Reported measurements

compound, source, defect level below the conduction band [kcal/mol]
"ZnSe (donor, for excess Zn)", measured, 5.8
"WO3 (donor, interstitial A site, sodium tungsten bronze NaxWO3, for Na)", measured, 0.9